Reported measurements

In the laboratory, Si (bulk, upper value for high-quality material) shows an electron mobility of 1500 cm²/(V s).